Reported measurements

formula, source, unit cell
Ti2InN (P63/mmc), lab-measured, "a = 3.07 Å, c = 13.97 Å"
NaLiYb2F8, lab-measured, "a = 10.35 Å, b = 8.21 Å, c = 6.97 Å"
Cu2O (cubic), lab-measured, a = 4.25 Å
"BaC2 (I4/mmm, CaC2 type)", lab-measured, "a = 4.4 Å, c = 7.04 Å"
"Hg2Br2 (I4/mmm, calomel type (D3_1))", lab-measured, "a = 4.65 Å, c = 11.12 Å"
"ZrC0.97 (Fm-3m, NaCl type, 296 K)", lab-measured, a = 4.7 Å
CoGe2 (orthorhombic (pseudo-tetragonal)), lab-measured, "a = 5.67 Å, b = 5.67 Å, c = 10.8 Å"
"PbSb2S4 (zinkenite, F5_6 orthorhombic)", lab-measured, "a = 12.29 Å, b = 13.6 Å, c = 8.66 Å"